Experiment gives As (291 K) a resistivity of 37 μΩ cm. Experiments find that Mg70Zn30 (amorphous) has a resistivity of 50 μΩ cm. Experiments find that Cu (IEC standard annealed copper, 100% IACS) has a resistivity of 1.7 μΩ cm. Experiments find that Ni (high purity, given as conductivity, 300 K) has a resistivity of 6.8 μΩ cm.